[measured] KMn0.9Ni0.1F3 (powder, tetragonal, pseudocubic perovskite subcell, 150 K): unit cell = c = 4.167 Å
[measured] Al4.5Si1.5O9.75 (mullite): unit cell = a = 7.543 Å, b = 7.692 Å, c = 2.884 Å
[measured] MgAl2O4 (Fd-3m, spinel): unit cell = a = 8.089 Å
[measured] Tm3Fe5O12 (Ia-3d, garnet): unit cell = a = 12.285 Å
[measured] Sr(Co0.5Nb0.5)O3 (perovskite): unit cell = a = 3.93 Å
[measured] Ce2SnSe4 (CaFe2O4 type): unit cell = a = 11.8 Å, b = 14.05 Å, c = 4.12 Å
[measured] C35GaCl3.5 (stage 4 graphite intercalation compound, c-axis identity period (layer repeat)): unit cell = c = 19.69 Å
[measured] (PbS)1.12VS2 (monoclinic misfit layer, VS2 sublattice): unit cell = a = 3.279 Å
[measured] CaAl3(PO4)(SO4)(OH)6 (R-3m, woodhouseite): unit cell = a = 6.976 Å, c = 16.235 Å
[measured] Sn19.3Cu1.7Zn3P19.9I8 (Pm-3n, type-I clathrate): unit cell = a = 10.892 Å
[measured] Pd2MnGe (Fm-3m, L2_1, additional phase present): unit cell = a = 6.174 Å
[measured] Ba3NaIrO6 (R-3c, K4CdCl6 type): unit cell = a = 10.128 Å, c = 11.905 Å
[measured] Pb2O3 (cubic): unit cell = a = 5.5 Å
[measured] NiSO4(H2O)6 (P41212, powder, α, tetragonal): unit cell = a = 6.79 Å, c = 18.286 Å
[measured] HAl(UO2)4(AsO4)4(H2O)32 (tetragonal): unit cell = a = 7.15 Å, c = 26.54 Å
[measured] Sr2B11O16(OH)5(H2O) (p-veatchite): unit cell = a = 6.72 Å, b = 20.81 Å, c = 6.64 Å